Laboratory data

Researchers measured Bi2S3 (Pnma, polycrystal, 2p3/2; lightly CuCl2-doped sample, Bi at grain boundaries, for S) and found that its core-level binding energy is 161.4 eV.
When YBa2Cu3O7 (1s, Cu plane oxygen component, for O) is measured, the core-level binding energy is 529.1 eV.
When As2O3 (3d5/2, for As) is measured, the core-level binding energy is 44.9 eV.
When PdCl2 (film, 3d5/2, component in Pd-doped SnO2 film heat-treated at 120 C, for Pd) is measured, the core-level binding energy is 337.25 eV.
Researchers measured Ni (2p3/2, relative to Fermi level, for Ni) and found that its core-level binding energy is 852.44 eV.
When Fe3O4 (film, 1s, component in mixed corrosion film on steel, for O) is measured, the core-level binding energy is 529.92 eV.
When Cu (3p, Fermi level reference, for Cu) is measured, the core-level binding energy is 75.13 eV.
When V (L3 (2p3/2), for V) is measured, the core-level binding energy is 512.9 eV.
When Pd (4p, weak peak, relative to Fermi level, for Pd) is measured, the core-level binding energy is 54 eV.
When Bi (O3 (5p3/2), for Bi) is measured, the core-level binding energy is 93 eV.
When Ta (4d3/2, for Ta) is measured, the core-level binding energy is 238.6 eV.
Researchers measured Pt (4f7/2, spectrometer calibration value, for Pt) and found that its core-level binding energy is 71.1 eV.
Researchers measured Ho (4d, doublet not resolved, for Ho) and found that its core-level binding energy is 160 eV.
Researchers measured TaON (film, N 1s, main peak, Ta-N bond, for N) and found that its core-level binding energy is 396.2 eV.
Researchers measured (NH4)3InF6 (3d5/2, for In) and found that its core-level binding energy is 445.3 eV.
When Sn (3p1/2, for Sn) is measured, the core-level binding energy is 756.5 eV.
When Y0.80Ca0.20MnO3 (1s, C 1s at 284.8 eV, for O) is measured, the core-level binding energy is 529.8 eV.
When SnO2 (3d3/2, C 1s read at 286.8 eV, for Sn) is measured, the core-level binding energy is 495.1 eV.
Researchers measured RbF (3d3/2, for Rb) and found that its core-level binding energy is 111 eV.
Researchers measured WO3 (film, 4f7/2, in 30 mol% MoO3/WO3 composite film, for W) and found that its core-level binding energy is 36.19 eV.
Researchers measured AgCuSe (3d5/2, for Ag) and found that its core-level binding energy is 367.9 eV.
Researchers measured SrF2 (F 1s, for F) and found that its core-level binding energy is 684.7 eV.
Researchers measured Zr (4s, for Zr) and found that its core-level binding energy is 50.6 eV.
Researchers measured TiO2 (anatase, 1s, lattice oxide peak, charge referenced to Ti 2p3/2 at 458.8 eV, for O) and found that its core-level binding energy is 530 eV.